| composition | heat capacity [J/(mol K)], experimental |
|---|---|
| C (Fd-3m, diamond, 300 K) | 6.2 |
| LiAlO2 (α, 298.15 K) | 68 |
| Al2SiO5 (kyanite, 298 K) | 122 |
| YBa2Cu4O8 (approximate value, 298 K) | 321 |
| LuCl3(H2O)6 (298.15 K) | 345 |
| Sr (alpha, 298.15 K) | 27 |
| CdO (298 K) | 44 |
| Ho (296.76 K) | 27 |
| HfO2 (298 K) | 60 |
| RbBr (283 K) | 51 |
| Li (273 K) | 23 |
| Eu (column labelled Cv in source, 298 K) | 28 |
| SiC (CVD, at 273 or 293 K) | 28 |
| Ca2B2O5 (298 K) | 147 |
| Mn (γ) | 28 |
| Ag (bulk) | 25 |